Task: give the experimental result for Ni67Al25Co8 (Pm-3m, L1_2, homogenized and aged, 293 K).
Answer: unit cell a = 3.571 Å

Q: What unit cell has been measured for KAlSi3O8 (sanidine, monoclinic)?
A: a = 8.56 Å, b = 13.03 Å, c = 7.17 Å.

Task: give the experimental result for Ca2Al0.55Fe1.45O5 (ferrite, Ibm2).
Answer: unit cell a = 5.591 Å, b = 14.613 Å, c = 5.381 Å

Task: give the experimental result for GaP (cubic, 300 K).
Answer: unit cell a = 5.449 Å

Q: What unit cell has been measured for PdNa2P2O7?
A: a = 14.693 Å, b = 5.855 Å, c = 7.922 Å.

Q: What unit cell has been measured for TiNi (martensite, monoclinic, 49.2 at.% Ni; unique axis c, gamma 98.1 deg)?
A: a = 2.884 Å, b = 4.665 Å, c = 4.11 Å.

Task: give the experimental result for NaIn (Fd-3m, NaTl type).
Answer: unit cell a = 7.31 Å

Task: give the experimental result for Mg24Dy5.
Answer: unit cell a = 11.246 Å

Q: What unit cell has been measured for SrTl (Pm-3m, B2)?
A: a = 4.02 Å.

Q: What unit cell has been measured for AcCl3 (hexagonal)?
A: a = 7.64 Å, c = 4.56 Å.

Q: What unit cell has been measured for Al4.05Si1.52Fe0.43O9.76 (powder, mullite, 10.3 wt% Fe2O3, formula from wt% analysis)?
A: a = 7.574 Å, b = 7.726 Å, c = 2.9 Å.

Task: give the experimental result for Sn0.7Mn0.3Te (Fm-3m, NaCl type, approximate, quenched from 700 C).
Answer: unit cell a = 6.21 Å

Q: What unit cell has been measured for CoO(OH) (P63/mmc, heterogenite)?
A: a = 2.855 Å, c = 8.805 Å.

Task: give the experimental result for H2 (P63/mmc, hcp).
Answer: unit cell a = 3.776 Å, c = 6.162 Å

Task: give the experimental result for Bi2Te3 (R-3m, Bi2Te3 II, metastable phase formed above 40 kbar and 400 C).
Answer: unit cell a = 4.417 Å, c = 29.84 Å

Task: give the experimental result for Mg3SiO4F2 (norbergite).
Answer: unit cell a = 4.71 Å, b = 10.272 Å, c = 8.748 Å

Q: What unit cell has been measured for LaMnO3 (powder, orthorhombic perovskite, doubled monoclinic pseudo-cell (a = c), 15% of Mn as Mn4+, 298 K)?
A: a = 7.829 Å, b = 7.761 Å, c = 7.829 Å.

Q: What unit cell has been measured for Fe (α)?
A: a = 2.87 Å.

Task: give the experimental result for La1.85Sr0.15CuO4 (I4/mmm, tetragonal, 300 K).
Answer: unit cell a = 3.779 Å

Q: What unit cell has been measured for Mg0.985Mn0.015 (P63/mmc, hcp (A3))?
A: a = 3.21 Å, c = 5.2 Å.

Task: give the experimental result for B13N2 (R-3m, powder, 298 K).
Answer: unit cell a = 5.458 Å, c = 12.253 Å

Task: give the experimental result for MgSO4(H2O)5 (pentahydrite).
Answer: unit cell a = 6.31 Å, b = 10.57 Å, c = 6.03 Å

Task: give the experimental result for YBa2Cu3O6.75 (along c).
Answer: unit cell c = 11.7 Å

Task: give the experimental result for Cs6Re6S15 (R-3c).
Answer: unit cell a = 14.012 Å, c = 27.779 Å